Experimental results

compound & method & thermal conductivity [W/(m K)] \\
\hline
Mg2SiO4 (ceramic, forsterite) & experiment & 3.46 \\
Al & experiment & 238.26 \\
HfN (673 K) & experiment & 20 \\
Ag0.01Sn0.99Se (polycrystal, p-type, parallel to pressing direction, 750 K) & experiment & 0.68 \\
ZrCoSb (F-43m, half-Heusler, undoped, 323 K) & experiment & 21 \\
C (graphite, pyrolytic graphite, parallel to layers, in the basal plane, 300 K) & experiment & 1950 \\
CaF2 (ceramic, 298 K) & experiment & 12 \\
Ba2NaNb5O15 & experiment & 3.5 \\
Se (amorphous, vitreous, 304 K) & experiment & 0.72 \\
SiO2 (quartz, mean of a and c axis directions) & experiment & 8 \\
Ti2AlC (lattice part, 1300 K) & experiment & 16 \\
Sn (tetragonal, 293 K) & experiment & 63 \\
CaF2 (at either 0 C or 20 C, 273 to 293 K) & experiment & 10.5 \\
Ca0.8Nd0.2MnO3 (873 K) & experiment & 1.3 \\
Re (hcp, in the basal plane, 2600 K) & experiment & 64.8 \\
Mg (673 K) & experiment & 156 \\